composition	formation enthalpy (experimental) [kJ/mol]
PbSO4 (anglesite, 298 K)	-923.14
PbO2 (α, 298 K)	-265.8
Mo5Si3 (298 K)	-310.2
UO2.86(H2O)1.5 (298.15 K)	-1666